[measured] Fe (Im-3m, bcc): unit cell = a = 2.862 Å
[measured] Yb4As3 (I-43d, powder, anti-Th3P4 type): unit cell = a = 8.791 Å
[measured] BSr2Ca4Cu5O13 (P4/mmm): unit cell = a = 3.837 Å, c = 20.22 Å
[measured] Pu (γ, oF8, above 235 °C): unit cell = a = 3.159 Å, b = 5.768 Å, c = 10.162 Å
[measured] Cu3VS4 (P-43m): unit cell = a = 5.37 Å
[measured] Sm2O3 (Ia-3, C-type (cubic Mn2O3 type)): unit cell = a = 10.893 Å
[measured] NaAlSiO4 (high carnegeite, cubic): unit cell = a = 7.325 Å
[measured] FeO2H (γ): unit cell = a = 3.878 Å, b = 12.535 Å, c = 3.066 Å
[measured] DyGaO3 (orthorhombic perovskite-like): unit cell = a = 5.282 Å, b = 5.534 Å, c = 7.556 Å
[measured] Li (Fm-3m, cubic A1, formed by deformation at -193 C, 79 K): unit cell = a = 4.41 Å
[measured] Li (Fm-3m, A1, produced by deformation at low temperature): unit cell = a = 4.41 Å
[measured] Ce5Rh4Sn10 (P4/mbm, Sc5Co4Si10 type): unit cell = a = 14.053 Å, c = 4.621 Å
[measured] Cs4(UO2)4(WO5)(W2O8)O2 (monoclinic): unit cell = a = 8.199 Å, b = 32.834 Å, c = 10.753 Å
[measured] Pb0.98K0.02Te0.70Se0.25S0.05: unit cell = a = 6.353 Å
[measured] Pb3MgNb2O9 (film, tetragonally distorted perovskite, in-plane, strained MOCVD film on SrTiO3 or SrRuO3/SrTiO3): unit cell = a = 4.04 Å
[measured] Sr(Mg0.33Ta0.67)O3 (hexagonal ordered Ba(Sr0.33Ta0.67)O3 type perovskite): unit cell = a = 5.652 Å, c = 6.951 Å
[measured] Na2B4O7(H2O)5: unit cell = a = 11.18 Å, c = 21.04 Å
[measured] MnSb (P63/mmc, NiAs type, 298 K): unit cell = a = 4.15 Å, c = 5.78 Å
[measured] Li3TiS3 (cell with a doubled relative to the MX3 parent): unit cell = a = 11.1 Å
[measured] Ni0.8Zn0.2Fe2O4 (Fd-3m, powder, spinel, sol-gel, calcined at 450 °C): unit cell = a = 8.393 Å
[measured] Al9Ni2 (monoclinic, metastable, rapidly solidified alloy): unit cell = b = 6.17 Å, c = 6.12 Å
[measured] PdSb2 (cP12): unit cell = a = 6.46 Å
[measured] MgCu2 (Fd-3m, C15): unit cell = a = 7.048 Å
[measured] Cu1.80Fe0.05S ((FCC)2, nominal composition, coexisting with (FCC)1 phase, 423 K): unit cell = a = 5.654 Å
[measured] Zr (β, bcc, phase stable above 862 C): unit cell = a = 3.61 Å
[measured] Ga2S3 (F-43m, zincblende, defect structure): unit cell = a = 5.171 Å
[measured] Cu3SbS4 (Fm-3m, film, ordered cubic): unit cell = a = 10.74 Å
[measured] Pb9As13S28 (liveingite, monoclinic): unit cell = b = 70.49 Å
[measured] KAlSi2O6 (Ia-3d, high leucite, cubic, 898 K): unit cell = a = 13.43 Å
[measured] NaFe9(BO3)3Si6O18O3(OH) (R3m, povondraite): unit cell = a = 16.186 Å, c = 7.444 Å
[measured] Fe (Fm-3m, fcc (γ-Fe), phase stable above 912 °C, temperature unclear): unit cell = a = 3.65 Å
[measured] Cr3Ir (Pm-3n, A15): unit cell = a = 4.678 Å